Researchers measured KTiOAsO4 (at 633 nm, r33) and found that its Pockels coefficient is 37.5 pm/V.
Researchers measured Bi12SiO20 (at 632.8 nm, r41, unclamped) and found that its Pockels coefficient is 4.25 pm/V.